Measured properties

CaC2 (given as relative density) | experimental | density 2.2 g/cm³
Fe3(SO4)4(H2O)14 (P-1, roemerite, calculated from X-ray cell) | experimental | density 2.2 g/cm³